Reported measurements

Experiments find that Y2Si2O7 (P21/c, ceramic, γ) has a Poisson's ratio of 0.27.

Experiments find that Pb (fcc) has a Poisson's ratio of 0.44.